composition, source, heat capacity [J/(mol K)]
TiH2 (298 K), experimental, 30